[experimental] Mn3O4 (hausmannite): Curie temperature = 43 K
[experimental] GdCo2 (crystalline): Curie temperature = 409 K
[experimental] Fe3C (cementite): Curie temperature = 483 K
[experimental] LaCo4Ni: Curie temperature = 690 K
[experimental] Cr2Te3 (film, trigonal, approximate, 36 nm film, 50 mT along c): Curie temperature = 170 K
[experimental] Cu2MnAl (Fm-3m, Heusler, ordered): Curie temperature = 610 K
[experimental] MnFeCrO4 (Fd-3m, spinel): Curie temperature = 375 K
[experimental] Na5Fe3F14 (powder, γ): Curie temperature = 90 K